{"formula": "Tm (P63/mmc, hcp)", "source": "measured", "Poisson's ratio": 0.217}
{"formula": "BN (cubic, 296 K)", "source": "measured", "Poisson's ratio": 0.16}
{"formula": "PbTiO3 (tetragonal perovskite)", "source": "measured", "Poisson's ratio": 0.2}
{"formula": "Si2N2O (ceramic, hot pressed with 5 wt% MgO, 99% dense)", "source": "measured", "Poisson's ratio": 0.2}
{"formula": "Pu (polycrystal, 298 K)", "source": "measured", "Poisson's ratio": 0.18}
{"formula": "Ni (polycrystal, approximate, at constant B)", "source": "measured", "Poisson's ratio": 0.3}
{"formula": "Au (isotropic-solid value)", "source": "measured", "Poisson's ratio": 0.412}
{"formula": "CeB6 (single-crystal value, equals c12/(c11+c12), along [100], 200 K)", "source": "measured", "Poisson's ratio": 0.033}
{"formula": "Sb (rhombohedral)", "source": "measured", "Poisson's ratio": 0.31}
{"formula": "Mg2SiO4 (isotropic average from elastic moduli, 1200 K)", "source": "measured", "Poisson's ratio": 0.248}
{"formula": "PbTe (Fm-3m, rock salt)", "source": "measured", "Poisson's ratio": 0.28}
{"formula": "CaF2 (cubic)", "source": "measured", "Poisson's ratio": 0.28}
{"formula": "CsI (Pm-3m, cesium chloride, from stiffness constants, along [100])", "source": "measured", "Poisson's ratio": 0.22}
{"formula": "ZnSe (polycrystal, chemical vapor deposited, 293 K)", "source": "measured", "Poisson's ratio": 0.28}
{"formula": "Pt0.697Ir0.303 (1473 K)", "source": "measured", "Poisson's ratio": 0.372}
{"formula": "Fe0.9862W0.0138 (minor C, Si, Mn, 0.27% Ni impurities, 298 K)", "source": "measured", "Poisson's ratio": 0.35}
{"formula": "Na0.7WO3 (cubic, Hill average of measured adiabatic single-crystal elastic constants, 436 K)", "source": "measured", "Poisson's ratio": 0.186}
{"formula": "LiF (Fm-3m)", "source": "measured", "Poisson's ratio": 0.225}
{"formula": "CsCl (Pm-3m, CsCl type, Hill average from single-crystal constants, 286 K)", "source": "measured", "Poisson's ratio": 0.265}
{"formula": "Si (mean value over orientations, 300 K)", "source": "measured", "Poisson's ratio": 0.222}
{"formula": "SiO2 (amorphous, fused silica, 298 K)", "source": "measured", "Poisson's ratio": 0.165}
{"formula": "CsBr (polycrystal, Hill average computed from single-crystal elastic constants, 220 K)", "source": "measured", "Poisson's ratio": 0.26}
{"formula": "BeO (P63mc, bromellite, isotropic average)", "source": "measured", "Poisson's ratio": 0.23}
{"formula": "Bi12GeO20", "source": "measured", "Poisson's ratio": 0.28}
{"formula": "Ta8ZrC9 (about 92% dense, 298 K)", "source": "measured", "Poisson's ratio": 0.1512}
{"formula": "H2O (amorphous, high-density amorphous ice, 77 K)", "source": "measured", "Poisson's ratio": 0.29}
{"formula": "TaC", "source": "measured", "Poisson's ratio": 0.25}
{"formula": "La0.18Y1.82O3 (ceramic, cubic)", "source": "measured", "Poisson's ratio": 0.308}
{"formula": "Si3N4 (β)", "source": "measured", "Poisson's ratio": 0.25}
{"formula": "Al67Ti25Ni8 (Pm-3m, L1_2)", "source": "measured", "Poisson's ratio": 0.22}
{"formula": "SiC (ceramic, pressureless sintered, 293 K)", "source": "measured", "Poisson's ratio": 0.14}
{"formula": "Pr (dhcp)", "source": "measured", "Poisson's ratio": 0.289}